Experimental results

- GaAs (F-43m, zincblende): exciton binding energy (experimental) 4.21 meV
- CdS (free exciton): exciton binding energy (experimental) 30 meV
- Ge (Fd-3m, diamond): exciton binding energy (experimental) 4.15 meV
- TlBr (free exciton at indirect gap): exciton binding energy (experimental) 19 meV